Reported measurements

## SiC (6H, semi-insulating, in the basal plane, 300 K)
Lab-measured results
thermal conductivity: 390 W/(m K)

## La2Zr2O7 (1273 K)
Lab-measured results
thermal conductivity: 1.56 W/(m K)

## Mg2SiO4 (forsterite, 673 K)
Lab-measured results
thermal conductivity: 2.47 W/(m K)

## Al2TiO5
Lab-measured results
thermal conductivity: 2 W/(m K)